Task: give the experimental result for Zn3BPO7 (monoclinic, calculated from X-ray cell).
Answer: density 4.442 g/cm³

Q: What density has been measured for MnTi2O4 (Fd-3m, spinel)?
A: 4.37 g/cm³.

Task: give the experimental result for AlPO4(H2O)2 (Pbca, variscite).
Answer: density 2.57 g/cm³

Q: What density has been measured for K2S2O6 (hexagonal)?
A: 2.27 g/cm³.

Q: What density has been measured for MgO (periclase)?
A: 3.585 g/cm³.

Task: give the experimental result for U (base-centred orthorhombic, 293 K).
Answer: density 19.07 g/cm³

Task: give the experimental result for Cu2FeSnSe4 (tetragonal).
Answer: density 5.6 g/cm³

Task: give the experimental result for Ca(IO3)2 (lautarite).
Answer: density 4.6 g/cm³

Q: What density has been measured for Ca2Fe2(PO4)3(OH)(H2O)7 (calcioferrite)?
A: 2.53 g/cm³.

Task: give the experimental result for Ta2O5 (α, orthorhombic (low)).
Answer: density 8.3 g/cm³

Q: What density has been measured for Ag2FeSiS4 (monoclinic, calculated from X-ray cell)?
A: 4.242 g/cm³.

Task: give the experimental result for Sn (white tin).
Answer: density 7.31 g/cm³